Laboratory data

composition, source, Debye temperature [K]
"Cu2O (from Debye-Waller factor, using heavy-atom mass only, diffraction, 88 K)", measured, 152
"Y (hexagonal, calculated from elastic constants, elastic)", measured, 246